Na0.31CoO2(H2O)1.3 (polycrystal) was studied experimentally, and its Debye temperature equals 391 K. Cd (low-temperature limit, calorimetric) was studied experimentally, and its Debye temperature equals 210 K. NaCl (elastic, 750 K) was studied experimentally, and its Debye temperature equals 264 K. As measured, Te (trigonal) is found to have a Debye temperature of 153 K. Ge (cubic, 300 K) was studied experimentally, and its Debye temperature equals 366 K. La (low-temperature limit) was studied experimentally, and its Debye temperature equals 154 K. Nb2SnC (211 MAX phase, calorimetric) was studied experimentally, and its Debye temperature equals 380 K. K (calorimetric) was studied experimentally, and its Debye temperature equals 99.5 K. As measured, AlN (P63mc) is found to have a Debye temperature of 950 K. CS2 (from low-temperature heat capacity, calorimetric) was studied experimentally, and its Debye temperature equals 104 K. As measured, Au (critically evaluated literature value, calorimetric) is found to have a Debye temperature of 162.5 K. AlAs (300 K) was studied experimentally, and its Debye temperature equals 450 K. As measured, MoS2 (for T near half the Debye temperature, calorimetric) is found to have a Debye temperature of 290 K. As measured, Ag (mean value fitted over temperature range, calorimetric, 35 to 873 K) is found to have a Debye temperature of 215 K. As measured, La (α, elastic) is found to have a Debye temperature of 149 K. NaCl (elastic, 300 K) was studied experimentally, and its Debye temperature equals 304 K. MgF2 (P42/mnm, rutile, elastic) was studied experimentally, and its Debye temperature equals 602 K. As measured, Cu (diffraction) is found to have a Debye temperature of 322 K. As measured, La1.85Sr0.15CuO4 (nominal oxygen content, calorimetric) is found to have a Debye temperature of 450 K. Cu (from sound speed and density at standard temperature and pressure, elastic) was studied experimentally, and its Debye temperature equals 315 K. Sb (polycrystal, Moessbauer, from 4.5-150 K data) was studied experimentally, and its Debye temperature equals 180 K. As measured, LiF (cubic) is found to have a Debye temperature of 735 K. As measured, Mg (fit where heat capacity is half the Dulong-Petit value, calorimetric) is found to have a Debye temperature of 318 K. As measured, SiO2 (low quartz, average from Debye fit to heat capacity, 350-700 K, calorimetric, 350 to 700 K) is found to have a Debye temperature of 1062 K.